Al2Si4O10(OH)2 (pyrophyllite) by measurement -> density 2.7 g/cm³
Na3LiTi2O2(Si2O6)2(H2O)2 (C2/c, lintisite, measured specific gravity) by measurement -> density 2.77 g/cm³
Co (293 K) by measurement -> density 8.89 g/cm³
Na2PtBr6(H2O)6 by measurement -> density 3.323 g/cm³
SiO2 (amorphous, fused silica, flame fused quartz, Type II) by measurement -> density 2.203 g/cm³
ZnCl2 (I-42d, α) by measurement -> density 2.93 g/cm³
C (graphite, ideal crystal density) by measurement -> density 2.266 g/cm³
NaBi(MoO4)2 (scheelite type) by measurement -> density 5.71 g/cm³
TeI (C2/m, β, observed density) by measurement -> density 5.57 g/cm³
ThS1.76 (P63/m, Th7S12 type, X-ray density, S/Th = 1.76) by measurement -> density 7.65 g/cm³
CsFe(SO4)2(H2O)12 (alum) by measurement -> density 2.061 g/cm³
TaBr5 (orthorhombic, directly measured density) by measurement -> density 4.99 g/cm³
SiO2 (quartz, specific gravity, rounded) by measurement -> density 2.7 g/cm³
CaCO3 (filler, printed as specific gravity) by measurement -> density 2.7 g/cm³
AsSe4 (amorphous) by measurement -> density 4.45 g/cm³
Mg(BrO3)2(H2O)6 by measurement -> density 2.29 g/cm³